Reported measurements

formula	unit cell (experimental)
Sn3N4 (γ)	a = 9.04 Å
TlBa2Ca3Cu4O11	a = 3.85 Å, c = 19.15 Å
Fe0.2Cu0.8 (powder, fcc, ball-milled supersaturated solid solution, nanocrystalline)	a = 3.64 Å
UP0.60Se0.40	a = 5.65 Å
TiO2 (I41/amd, powder, anatase, undoped, sonochemical)	a = 3.8 Å, c = 9.56 Å
FeTiH	a = 2.97 Å
TiC	a = 4.33 Å
YBa2Cu3O7 (ceramic, orthorhombic, approximate, grain interior)	c = 11.7 Å